CaO (extrinsic, trace Al-doped, low temperature, for Ca) was studied experimentally, and its activation energy of diffusion equals 1.5 eV.
Na (bcc, self-diffusion, for Na) was studied experimentally, and its activation energy of diffusion equals 0.5 eV.
Cu (for Zn) was studied experimentally, and its activation energy of diffusion equals 1.8213 eV.
NiO (volume diffusion, for Ni) was studied experimentally, and its activation energy of diffusion equals 2.56 eV.
Ti3Al (α2, 25-35 at.% Al, for Ti) was studied experimentally, and its activation energy of diffusion equals 2.99 eV.
As measured, Mo (bcc, for Mo) is found to have an activation energy of diffusion of 4.7 eV.
As measured, Si (interstitial Co, intrinsic Si, for Co, 973 to 1273 K) is found to have an activation energy of diffusion of 0.69 eV.
SiO2 (amorphous, for Na, 846 to 1273 K) was studied experimentally, and its activation energy of diffusion equals 1.22 eV.
As measured, Fe (Fm-3m, γ, for C) is found to have an activation energy of diffusion of 1.37 eV.
As measured, Li2SO4 (face-centred cubic, for K, 863 to 1093 K) is found to have an activation energy of diffusion of 0.1899 eV.
In (for In, in the basal plane) was studied experimentally, and its activation energy of diffusion equals 0.81091 eV.
As measured, Ag (self-diffusion at high temperatures, for Ag) is found to have an activation energy of diffusion of 1.97 eV.